Measured properties

## LuOF (R-3m, rhombohedral, hexagonal axes)
Experimental results
unit cell: a = 3.718 Å, c = 18.52 Å